Values from experiment

Sr0.45Ba0.55Mn0.95Ti0.05O3 (perovskite) by measurement -> magnetic order antiferromagnetic
FeS (hexagonal layer) by measurement -> magnetic order antiferromagnetic